| Compound | Band gap (eV) |
|---|---|
| ZrB | 0 |
| BaZrO₃ | 5.3 |
| ZrV₂ | 0 |
| Zr₃Pb | 0 |